Researchers measured Sn (Fd-3m, α (grey tin, diamond structure), 4 K) and found that its electron mass is 0.02 m_e.
When KBr (Fm-3m, rock salt, polaron mass) is measured, the electron mass is 0.71 m_e.
When GaSb (F-43m, sphalerite, zone-centre minimum) is measured, the electron mass is 0.045 m_e.
Researchers measured InAs (F-43m, zincblende) and found that its electron mass is 0.025 m_e.